BI3 (hexagonal molecular crystal, to new high-pressure phase, molecules apparently dissociated, 298 K) | lab-measured | transition pressure 6.9 GPa
SiO2 (P42/mnm, stishovite, to CaCl2-type structure, approximate, quasi-hydrostatic medium) | lab-measured | transition pressure 50 GPa
KH2PO4 (ferroelectric, to paraelectric, critical pressure where Tc reaches 0 K) | lab-measured | transition pressure 1.7 GPa
AgGaS2 (I-42d, chalcopyrite, to monoclinic Cc distorted chalcopyrite structure, 298 K) | lab-measured | transition pressure 4.2 GPa
Fe (Im-3m, bcc, to hcp, on loading, 298 K) | lab-measured | transition pressure 11 GPa
RbCl (Fm-3m, rock-salt, to CsCl structure, approximate) | lab-measured | transition pressure 0.4903 GPa
HCl (molecular solid, molecular to atomic crystal) | lab-measured | transition pressure 51 GPa
As (black arsenic, to grey arsenic, onset; complete above 5.37 GPa) | lab-measured | transition pressure 3.48 GPa
LiKSO4 (to amorphous, reversible, metastable amorphization) | lab-measured | transition pressure 13 GPa
AlN (P63mc, wurtzite, to rocksalt, 1400 to 1600 K) | lab-measured | transition pressure 16.5 GPa
Ni24.25Co24.25Fe24.25Cr24.25Pd3 (fcc, to hcp, onset on compression, sluggish) | lab-measured | transition pressure 20.9 GPa
PbTiO3 (tetragonal, to cubic, alcohol pressure medium) | lab-measured | transition pressure 11.5 GPa
Mg2SiO4 (β (modified spinel), to γ (spinel), 1873 K) | lab-measured | transition pressure 20.8 GPa
CeVO4 (I41/amd, polycrystal, zircon, to monazite, approximate onset, phases coexist 3.9 to 4.9 GPa) | lab-measured | transition pressure 4 GPa
HoSb (Fm-3m, NaCl type, to CsCl type, 298 K) | lab-measured | transition pressure 22 GPa
Fe2TiO4 (tetragonal, to orthorhombic, approximate) | lab-measured | transition pressure 55 GPa
FeO (Fm-3m, NaCl type, to rhombohedral structure; nonstoichiometric FexO; depends on deviatoric stress, 298 K) | lab-measured | transition pressure 16 GPa
HgBr2 (I, to II, 323 K) | lab-measured | transition pressure 0.165 GPa
CaAl2Si2O8 (P-1, anorthite, P-1, to I-1 structure, second-order, partly disordered by heating (Qod = 0.78)) | lab-measured | transition pressure 4.8 GPa
EuF2 (Fm-3m, fluorite, to PbCl2 type) | lab-measured | transition pressure 11 GPa
HI (insulator to molecular conductor) | lab-measured | transition pressure 45 GPa
Te (to Te-V, 300 K) | lab-measured | transition pressure 29.2 GPa
ZnS (Fm-3m, NaCl type, to Cmcm-like distortion of NaCl, preliminary) | lab-measured | transition pressure 69 GPa
Ba (calibration transition) | lab-measured | transition pressure 5.5 GPa
CrOCl (to incommensurate structure, approximate) | lab-measured | transition pressure 15 GPa
ZnS (298 K) | lab-measured | transition pressure 15.5 GPa
Cd0.55Mn0.45Te (F-43m, powder, zincblende, to rocksalt (B1)) | lab-measured | transition pressure 2.7 GPa
HgBr2 (between modifications I and II, 473 K) | lab-measured | transition pressure 0.255 GPa
Ge (I41/amd, tI4 (beta-Sn type), to oI4, 298 K) | lab-measured | transition pressure 75 GPa
Bi (III, to Bi V, 298 K) | lab-measured | transition pressure 7.4 GPa
RbH (Fm-3m, rock-salt, to CsCl structure) | lab-measured | transition pressure 2 GPa
O2 (C2/m, α (monoclinic C2/m), to δ phase, low temperature, approximate) | lab-measured | transition pressure 3 GPa